Values from experiment

[lab-measured] Ti2Ga3 (P4/m, Ti2Ga3 type): unit cell = a = 6.284 Å, c = 4.01 Å
[lab-measured] Y2O3 (rare earth C): unit cell = a = 10.6 Å
[lab-measured] XeF6 (cubic, phase stable -19.36 to 18.6 C): unit cell = a = 25.34 Å
[lab-measured] NpOS (P4/nmm, PbFCl type): unit cell = a = 3.825 Å
[lab-measured] La0.5Ca0.5MnO3 (orthorhombic perovskite, 298 K): unit cell = a = 5.418 Å, b = 7.639 Å, c = 5.423 Å
[lab-measured] BaTi6Cr2O16(H2O) (redledgeite, I2/m setting): unit cell = a = 10.129 Å, b = 2.95 Å, c = 10.135 Å
[lab-measured] Ca3(BO3)2 (R-3c, takedaite): unit cell = a = 8.638 Å, c = 11.85 Å
[lab-measured] SiO2 (P6422, β-quartz, high-temperature form): unit cell = a = 4.99 Å, c = 5.45 Å
[lab-measured] InN (F-43m, film, zincblende, film containing both wurtzite and zincblende polytypes): unit cell = a = 4.98 Å
[lab-measured] K2SrTa2O7 (I4/mmm, Ruddlesden-Popper type): unit cell = a = 3.977 Å, c = 21.706 Å
[lab-measured] TeO2 (tetragonal): unit cell = a = 4.79 Å
[lab-measured] CuAl2 (tetragonally distorted C1 type, metastable modification): unit cell = a = 5.71 Å, c = 5.77 Å
[lab-measured] BiI3 (R-3, BiI3 type): unit cell = a = 7.498 Å
[lab-measured] LiLu9(SiO4)6O2 (P63/m, powder, apatite): unit cell = a = 9.265 Å, c = 6.615 Å
[lab-measured] Mn3C (orthorhombic): unit cell = a = 4.52 Å, b = 5.08 Å, c = 6.73 Å
[lab-measured] ZrTe2 (P-3m1, CdI2 type): unit cell = c = 6.66 Å